Measured properties

compound & method & activation energy of diffusion [kcal/mol] \\
\hline
Ti (polycrystal, beta, for Be, 1188 to 1573 K) & experiment & 40 \\
Ni (self-diffusion, high-temperature data, for Ni) & experiment & 67 \\
Fe (γ, for Ni) & experiment & 66 \\
Co0.49Ni0.51 (polycrystal, ferromagnetic region, for Co, 974 to 1092 K) & experiment & 62 \\
Ti (Im-3m, β, for Mo, 1673 to 1923 K) & experiment & 47 \\
ZrN0.86 (Fm-3m, polycrystal, rock-salt, for N, 2673 to 3023 K) & experiment & 150 \\
Ag0.834In0.166 (for In, 773 to 1173 K) & experiment & 37 \\
Ni0.9486Mo0.0514 (for Ni) & experiment & 66 \\
Ni (chemical diffusion, below 1 at% Mg, for Mg, 1323 to 1573 K) & experiment & 56 \\
Hf (Im-3m, polycrystal, β, for Hf, 2068 to 2268 K) & experiment & 39 \\
Ti (chemical diffusion, for C, 1613 to 1873 K) & experiment & 23 \\
Al2O3 (R-3c, sapphire, for O, 1773 to 2053 K) & experiment & 152 \\
Ni (polycrystal, for Fe, 1293 to 1536 K) & experiment & 59 \\
Pb0.9997Au0.0003 (for Pb) & experiment & 28 \\
Ca0.16Zr0.84O1.84 (16 mol% CaO stabilized, for Ca) & experiment & 109 \\
Fe (Fm-3m, polycrystal, γ, for C, 1073 to 1673 K) & experiment & 34 \\